Experimental results

According to lab measurements, Y0.7Ca0.3Cr0.9Zn0.1O3 (ceramic, in air, oxygen content nominal, 1023 K) has a linear thermal expansion coefficient of 11 10⁻⁶/K.
In the laboratory, Ag0.709Cd0.291 (polycrystal, well-annealed, provisional values, 30 wt% Cd, 800 K) shows a linear thermal expansion coefficient of 26 10⁻⁶/K.
According to lab measurements, Pr2NiO4 (I4/mmm, tetragonal I4/mmm, oxygen-excess Pr2NiO4+delta, above about 400 C) has a linear thermal expansion coefficient of 13 10⁻⁶/K.
According to lab measurements, Bi (along c, 500 K) has a linear thermal expansion coefficient of 18 10⁻⁶/K.